Values from experiment

composition	band gap (experimental) [eV]
AlN (P63mc, wurtzite, conduction-band minimum at Gamma, 298 K)	6.3
CdS (film, n-type buffer layer, approximate)	2.4
Bi2MoO6 (Aurivillius)	2.5
GaSb (direct, Gamma8 to Gamma6)	0.8
GaAs0.85Sb0.15 (film, liquid-phase epitaxy, optical transmission, 300 K)	1.2
SiC (6H, at low temperature)	3.0
BN (P63/mmc, hexagonal (h-BN), indirect, 10B-enriched, photoluminescence, 8 K)	6.0
RbF	10.3
BaTiO3 (approximate, 298 K)	3.3
BaCeO3 (perovskite)	3.2
ZnAl2Se4 (I-4, 298 K)	3.5
Pb0.83Sn0.17Te (direct, 77 K)	0.1